According to lab measurements, MgB2 (P6/mmm, polycrystal, onset) has a superconducting temperature of 39 K. In the laboratory, Nd1.865Ce0.135CuO4 (film, completion of transition, (001) film on SrTiO3, optimally annealed) shows a superconducting temperature of 9.6 K. In the laboratory, PbSr2Y0.63Ca0.37Cu2O7 (film, onset, epitaxial film on SrTiO3 (100), oxygen content 7+delta) shows a superconducting temperature of 65 K. According to lab measurements, TaN (ε, hexagonal) has a superconducting temperature of 1.8 K. According to lab measurements, V0.5Ti0.495Ta0.005 (β, bcc) has a superconducting temperature of 7.8 K. According to lab measurements, TaS2 (P63/mmc, 2H, before ion bombardment) has a superconducting temperature of 0.8 K. In the laboratory, Ti0.14Zr0.42Hf0.14Nb0.3 (annealed 1 h at 500 C) shows a superconducting temperature of 7.4 K. In the laboratory, Ta5Mo30W10Re35Ru20 (P42/mnm, σ) shows a superconducting temperature of 6.2 K.